Task: give the experimental result for C (Fd-3m, diamond).
Answer: temperature slope of the gap -0.16 meV/K

Q: What temperature slope of the gap has been measured for HfSe2 (P-3m1, C6, optical gap)?
A: -0.68 meV/K.